Values from experiment

| compound | density [g/cm³], measured |
|---|---|
| SiO2 (amorphous, film, LPCVD from SiH4+O2 at 450 C, contains H) | 2.1 |
| MgAlBO4 (sinhalite) | 3.48 |
| Rh (Fm-3m, cubic close packed) | 12.5 |
| Po (Pm-3m, simple cubic, 298 K) | 9.31 |
| HgS (F-43m, β, zincblende) | 7.65 |
| Bi2MoO6 (γ high-temperature, orthorhombic) | 7.45 |
| Fe(UO2)2(AsO4)2(H2O)8 (metakahlerite, tetragonal) | 3.83 |
| Mg (solid at the melting point, 923 K) | 1.6468 |
| CaSrV2O6(OH)2(H2O)3 (delrioite, calculated from X-ray cell) | 3.16 |
| GaN (hexagonal, point group 6mm) | 6.15 |
| TbFe11Ti (I4/mmm, ThMn12 type, theoretical density from lattice constants) | 7.7822 |
| Ba(Co0.5Re0.5)O3 (perovskite-type) | 7.734 |
| NaCN (Fm-3m, cubic, NaCl type (NaCN I), 353 K) | 1.582 |
| Al2O3 (sillimanite type, orthorhombic, possibly stabilised by Ni ions, 293 K) | 3 |
| CaCO3 (calcite, specific gravity, rounded) | 2.7 |
| N2 (P213, cubic, 21 K) | 1.02 |
| Cu (300 K) | 8.95 |
| HgSe (F-43m, cubic) | 8.26 |
| XeF3SbF6 (P21/c, calculated from X-ray cell) | 3.92 |
| CaFe(SiO3)2 (hedenbergite (monoclinic pyroxene)) | 3.55 |
| MoSi2 (tetragonal, given as specific gravity) | 6.24 |
| Dy (298 K) | 8.525 |
| SnI4 (Pa-3, cubic, 293 K) | 4.56 |
| MgAl2O4 (Fd-3m, spinel, 296 K) | 3.6 |
| Na0.66Mg2.6Si4O10F2 (powder, synthetic fluorine hectorite) | 2.5 |
| Al (relative density, >99% Al, 298 K) | 2.7 |
| Mg1.94Fe0.06SiO4 (Pnma, forsterite, X-ray density, 293 K) | 3.279 |
| Al9HSi4Fe2O24 (C2/m, staurolite) | 3.75 |
| NaAlSi2O6 (C2/c, jadeite) | 3.345 |
| XeF2 (solid, 298 K) | 4.32 |
| UO2 (uraninite, 298 K) | 10.97 |
| NaBO2(H2O)2 (triclinic, given as specific gravity) | 1.909 |